Nb4NiSi
Band gap: 0 eV

molybdenum nickel boride
Band gap: 0 eV